- Si (interstitial oxygen, for O): activation energy of diffusion (lab-measured) 2.5 eV
- Si (interstitial Fe, for Fe, 303 to 1473 K): activation energy of diffusion (lab-measured) 0.68 eV
- Nb (dilute limit, for T): activation energy of diffusion (lab-measured) 0.133 eV
- Si (for B): activation energy of diffusion (lab-measured) 3.686 eV